Measured properties

As measured, AlB12 (α) is found to have a melting point of 2050 °C.